Laboratory data

| formula | cohesive energy [kJ/mol], measured |
|---|---|
| Na (sublimation enthalpy at 298.15 K, 298 K) | 108.4 |